Laboratory data

[experimental] Ca2Fe3(AsO4)3O2(H2O)3 (C2/c, at 589 nm, arseniosiderite, middle principal value): refractive index = 1.88
[experimental] K2LiAlF6 (at 589 nm, in the basal plane): refractive index = 1.391
[experimental] Al2SiO5 (at 589 nm, kyanite, Cr-bearing, middle principal value): refractive index = 1.724
[experimental] Cu3AsS4 (enargite, least principal value): refractive index = 2.82
[experimental] Al4C3 (R-3m, at 700 nm, along c): refractive index = 2.75
[experimental] Fe(OH)3 (at 589 nm, least principal value): refractive index = 1.92
[experimental] GaAs (film, at 546.1 nm, (111) epitaxial film, 25 um, on spinel): refractive index = 3.925
[experimental] Zn2SiO4 (at 589 nm, biaxial form, birefringence 0.009, middle principal value): refractive index = 1.7
[experimental] ZnO (at 2000 nm, along c): refractive index = 1.933
[experimental] K2CO3 (at 589 nm, monoclinic, middle principal value): refractive index = 1.531
[experimental] MgAl(SO4)2F(H2O)18 (at 589 nm, wilcoxite, greatest principal value): refractive index = 1.438
[experimental] Fe3(PO4)2(OH)3(H2O)5 (at 589 nm, ferristrunzite, greatest principal value): refractive index = 1.757